{"formula": "CaMgSi2O6 (diopside)", "source": "measured", "unit cell": "a = 9.761 Å, b = 8.926 Å, c = 5.258 Å"}
{"formula": "Ba3Zn0.9Co0.1NbTaO9 (ceramic, perovskite, hexagonal cell)", "source": "measured", "unit cell": "a = 5.784 Å, c = 7.087 Å"}